Rb (4.2 K) | measured | unit cell a = 5.56 Å
GdBa2Cu3O6 (tetragonal, oxygen-deficient) | measured | unit cell a = 3.877 Å, c = 11.81 Å
IrSi (P63/mmc, high-temperature, InNi2 type) | measured | unit cell a = 3.963 Å, c = 5.126 Å
Sr1.85La0.1Eu0.05Si4.9Al0.1N8 (powder) | measured | unit cell a = 5.712 Å, b = 6.801 Å, c = 9.347 Å